Measured properties

Pb (at 400 nm, polished surface, 293 K) by measurement -> reflectance 55 %
Pb4Bi6S13 (at 640 nm, cannizzarite, R2, higher of two polarisations, natural mineral) by measurement -> reflectance 49.2 %
MnO2 (at 700 nm, pyrolusite, maximum) by measurement -> reflectance 28 %
TiN0.6C0.4 (at 400 nm) by measurement -> reflectance 35 %
Bi2Se2Te (at 640 nm, skippenite, R2, higher reflectance of anisotropic section, natural sample) by measurement -> reflectance 50.8 %
Ag (film, at 600 nm, freshly evaporated mirror coating) by measurement -> reflectance 98.6 %
Al (at 206.6 nm, 298 K) by measurement -> reflectance 92.57 %
TlCl (at 131100 nm, reststrahlen peak maximum, 298 K) by measurement -> reflectance 90 %
TlCu5SbS2 (at 400 nm, rohaite, R2, maximum for polarised light) by measurement -> reflectance 36.2 %
Fe (at 546 nm) by measurement -> reflectance 57.7 %
HgS (at 700 nm, cinnabar, maximum) by measurement -> reflectance 27 %
FeAsS (P21/c, arsenopyrite, red light, least principal value) by measurement -> reflectance 49.88 %
Ag (at 589 nm, native silver) by measurement -> reflectance 95.1 %
Fe (iron, approximate, visible light) by measurement -> reflectance 65 %
Cu5FeS4 (at 546 nm, bornite, natural mineral, fresh surface) by measurement -> reflectance 21.7 %
Cu2FeSnS4 (stannite, ore microscopy, visible light) by measurement -> reflectance 28 %
Cu9S5 (at 580 nm, digenite, natural mineral, polished section) by measurement -> reflectance 20 %
B (R-3m, at 3100 nm, β-rhombohedral) by measurement -> reflectance 29 %
Sb2Te3 (R-3m, at 400 nm, tellurantimony, R1, polished section, natural mineral) by measurement -> reflectance 54.5 %
As4S5 (at 700 nm, uzonite, R2, polished section) by measurement -> reflectance 18.8 %
Au (at 399.9 nm, electropolished) by measurement -> reflectance 37.1 %
Tl2S (R-3, at 650 nm, carlinite, R2, higher of the bireflectance pair) by measurement -> reflectance 42 %
Ag (at 500 nm, thick layer) by measurement -> reflectance 91 %
Bi2Te3 (at 10000 nm, smooth surface) by measurement -> reflectance 65.1 %
Ni18Bi3AsS16 (at 650 nm, arsenohauchecornite, tetragonal, R1, lower of two polarised values) by measurement -> reflectance 50.8 %
K3Fe10S14 (I4/mmm, at 640 nm, bartonite, R1 polarisation, natural mineral) by measurement -> reflectance 24.7 %
Rh (at 400 nm) by measurement -> reflectance 70 %
Fe (visible light) by measurement -> reflectance 58 %
PbTe3Cl2 (at 580 nm, radhakrishnaite, R2, higher of the two polarised values) by measurement -> reflectance 32.4 %
Al2O3 (at 590 nm, mean reflectance) by measurement -> reflectance 7.6 %
Cu9S5 (at 546 nm, digenite) by measurement -> reflectance 23.1 %
FeTiO3 (R-3, at 589 nm, ilmenite, natural mineral, in the basal plane) by measurement -> reflectance 20.2 %